Laboratory data

composition & method & magnetic order \\
\hline
CeRuSn2.85 (Pm-3n, polycrystal, Pr3Rh4Sn13 type, inferred from bulk magnetic data, nominal composition) & experiment & antiferromagnetic \\
Cr0.5Fe0.5Ge4 (powder, pseudo-tetragonal, beta-NiHg4-related, weak itinerant ferromagnet) & experiment & ferromagnetic \\
ErFe4B & experiment & ferrimagnetic \\
Cr2BeO4 (spiral) & experiment & antiferromagnetic \\
YCo12B6 (polycrystal, SrNi12B6 type) & experiment & ferromagnetic \\
K2CoF4 & experiment & antiferromagnetic \\
NaFeF3 (perovskite, G-type, canted at low temperature) & experiment & antiferromagnetic \\
La0.38Eu0.29Ca0.33MnO3 & experiment & antiferromagnetic \\
Eu (spiral) & experiment & antiferromagnetic \\
MnF2 (P42/mnm, rutile, spins along c, no canting) & experiment & antiferromagnetic \\
BiFeO3 (G-type, or weakly ferromagnetic) & experiment & antiferromagnetic \\
FeHf2H3 (Fd-3m, Ti2Ni type) & experiment & ferromagnetic \\
GdCoSi2 (Cmcm, CeNiSi2 type) & experiment & antiferromagnetic \\
Fe2O3 (R-3c, α, Al2O3 type, below the Morin temperature of 260 K) & experiment & antiferromagnetic \\
Rb2CrBr4 & experiment & antiferromagnetic \\
CeRhIn5 (tetragonal, incommensurate helical along c) & experiment & antiferromagnetic \\
GdCo9Fe3B6 (R-3m) & experiment & ferrimagnetic \\
La0.6Sr0.4MnO3 (film) & experiment & ferromagnetic \\
CeIrSi3 (I4mm, BaNiSn3 type) & experiment & antiferromagnetic \\
Y3Co11B4 (P6/mmm, Ce3Co11B4 type) & experiment & ferromagnetic \\
LaMnO3 (perovskite, ferromagnetic (001) planes, antiparallel along z) & experiment & antiferromagnetic \\
Sr14MnBi11 (Ca14AlSb11 type) & experiment & ferromagnetic \\
MnCr2S3.9Se0.1 (Fd-3m, spinel) & experiment & ferrimagnetic \\
Mn (Fm-3m, γ (A1), stabilized with Cu) & experiment & antiferromagnetic \\